Laboratory data

| compound | density [g/cm³], experimental |
|---|---|
| Ti4O7 (triclinic) | 4.32 |
| SiO2 (quartz, rose quartz) | 2.65 |